Measured properties

formula, source, quadrupole splitting [mm/s]
"FeTe1.45 (powder, single doublet, paramagnetic state, for Fe, 298 K)", measured, 0.33
"Gd3Fe28.0Cr1.0 (Fe site group 1 of 4, for Fe, 4.2 K)", measured, 0.12
"Fe4Bi2O9 (powder, tetrahedral site, for Fe, 298 K)", measured, 0.87
"Li13Sn5 (1a site, for Sn, 298 K)", measured, 0.48
"Fe8(OH)16CO3 (green rust GR1, Fe(II) doublet D2, for Fe, 78 K)", measured, 2.55
"Fe(OH)3 (first of two doublets, for Fe, 300 K)", measured, 0.51
"FeCO3 (R-3c, siderite, for Fe, 298 K)", measured, 1.798
"Rb2FeF4 (for Fe, 4.2 K)", measured, 2.77
"Gd3Fe62B14 (subspectrum Fe1, site not assigned, magnetically split, for Fe, 300 K)", measured, 0.02
SnO (for Sn), measured, 1.45
KRuO4 (for Ru), measured, 0.37
"XeF2 (solid, 129Xe, for Xe)", measured, 42
"ZnFeF5(H2O)2 (Fe3+ site, for Fe, 300 K)", measured, 0.599
TeBr4 (for Te), measured, 4.4
"Ca0.5La0.5FeO2.744 (powder, perovskite, Fe3+ without hyperfine field, for Fe)", measured, 0.63
"FeO(OH) (powder, akaganeite (β), doublet D2, Cl-containing, undoped, sample Aka-0.40, for Fe, 298 K)", measured, 0.95